Measured properties

Task: give the experimental result for Rh (298 K).
Answer: Grüneisen parameter 2.3

Task: give the experimental result for MgO (Fm-3m, periclase, 298 K).
Answer: Grüneisen parameter 1.5

Task: give the experimental result for TiO2 (P42/mnm, rutile).
Answer: Grüneisen parameter 1.3

Q: What Grüneisen parameter has been measured for Mg2Sn (high-temperature value)?
A: 1.3.

Q: What Grüneisen parameter has been measured for MgO (thermal Grüneisen parameter)?
A: 1.5.

Task: give the experimental result for ThO2 (293 K).
Answer: Grüneisen parameter 2

Task: give the experimental result for Al.
Answer: Grüneisen parameter 2.1

Q: What Grüneisen parameter has been measured for NaCl (at the Debye temperature)?
A: 1.6.

Q: What Grüneisen parameter has been measured for C (graphite, along c, 200 K)?
A: 1.

Task: give the experimental result for Mo (Im-3m, bcc).
Answer: Grüneisen parameter 1.6

Q: What Grüneisen parameter has been measured for Fe (derived from tabulated expansion, bulk modulus, density and specific heat)?
A: 1.8.

Task: give the experimental result for Bi.
Answer: Grüneisen parameter 1.1